Laboratory data

In the laboratory, NbSi2 (P6222, C40) shows a unit cell of a = 4.79 Å, c = 6.58 Å.

According to lab measurements, (O2)2Ti7F30 (P-3, 153 K) has a unit cell of a = 10.19 Å, c = 6.5 Å.

In the laboratory, La0.8Sr0.2FeO3 (ceramic, orthorhombic perovskite, 298 K) shows a unit cell of a = 5.55 Å, b = 7.86 Å, c = 5.51 Å.

According to lab measurements, Cu2GeS3 (low-temperature form, 298 K) has a unit cell of a = 5.33 Å, c = 5.21 Å.

According to lab measurements, GaN (P63mc, film, 1e+19 carriers per cm³, wurtzite, Si-doped n-type, strained layer on sapphire, along a, 298 K) has a unit cell of a = 3.19 Å.

In the laboratory, Na0.71CoO2 (P2) shows a unit cell of a = 2.83 Å, c = 10.82 Å.

According to lab measurements, InAs has a unit cell of a = 6.1 Å.

In the laboratory, (Nb0.664Ti0.336)C (powder, MC carbide, extracted from superalloy, simplified composition) shows a unit cell of a = 4.42 Å.